formula	unit cell (lab-measured)
SbI3 (R-3, BiI3 type, rhombohedral, hexagonal axes)	a = 7.47 Å, c = 20.89 Å
CrUS3 (ScYS3 type, Pnam setting)	a = 7.16 Å, b = 6.09 Å, c = 8.85 Å
PrVO4 (I41/amd, zircon)	a = 7.37 Å, c = 6.47 Å
TmPd2Ge (YPd2Si type)	a = 7.25 Å, b = 7.04 Å, c = 5.52 Å
BaZnP2O7	a = 5.32 Å, b = 7.31 Å, c = 7.58 Å
Sm2Co7B3 (P6/mmm, 298 K)	a = 5.09 Å
Ce5Fe2B6H7.6 (R-3m, 298 K)	a = 5.47 Å, c = 25.42 Å
(NH4)2PtCl6 (Fm-3m, K2PtCl6 type)	a = 9.86 Å
MnFe2O4 (Fd-3m, spinel, synthetic)	a = 8.47 Å
PbO2 (β)	a = 4.96 Å, c = 3.38 Å
Tl2Ba2CaCu2O8 (powder, 2212 layered perovskite, main phase of sample with nominal composition Tl2Ba2Ca2Cu3O10+x)	a = 3.85 Å, c = 29.3 Å
WIr (ε', B19 β-AuCd-type)	a = 4.45 Å, b = 2.76 Å, c = 4.81 Å